- ZnO (P63mc, wurtzite): Debye temperature (measured) 416 K
- Tl (low-temperature limit where available, calorimetric): Debye temperature (measured) 79 K
- Zn (polycrystal): Debye temperature (measured) 322.3 K
- NiO (Fm-3m, NaCl structure, calorimetric): Debye temperature (measured) 595 K
- Mn (from specific heat at half the Dulong-Petit value, calorimetric): Debye temperature (measured) 400 K
- V (from elastic constants, elastic): Debye temperature (measured) 388 K
- Li (Bloch-Grüneisen fit over lower temperatures, resistivity): Debye temperature (measured) 363 K
- Er (hexagonal, low-temperature value): Debye temperature (measured) 195 K
- Cu (from specific heat at very low temperatures, calorimetric): Debye temperature (measured) 348 K
- V3Ga0.1Sn0.9 (Pm-3n, beta-W, Sn site, from high-temperature recoil-free fraction slope): Debye temperature (measured) 266 K
- Zr40Cu60 (amorphous, calorimetric): Debye temperature (measured) 230 K
- Hf (P63/mmc, hcp, diffraction, 298 K): Debye temperature (measured) 217 K
- Cu (fit to specific heat at temperatures near the Debye temperature, calorimetric): Debye temperature (measured) 310 K
- Na8Si46 (Pm-3n, clathrate type-I, calorimetric): Debye temperature (measured) 542 K
- Ce (limit T to 0 K, calorimetric): Debye temperature (measured) 179 K
- TiO2 (P42/mnm): Debye temperature (measured) 600 K
- Ti3AlCN (312 MAX phase, calorimetric): Debye temperature (measured) 685 K
- C (Fd-3m, diamond, from low-temperature T^3 specific heat, calorimetric): Debye temperature (measured) 2230 K
- Be: Debye temperature (measured) 1030 K
- Zn (P63/mmc, hcp, elastic): Debye temperature (measured) 307 K
- Lu (value at 0 K, calorimetric): Debye temperature (measured) 183.2 K
- CaO (elastic, 600 K): Debye temperature (measured) 654 K
- Ge (high-temperature limit): Debye temperature (measured) 400 K
- NaI (from room-temperature elastic constants, elastic, 298 K): Debye temperature (measured) 153 K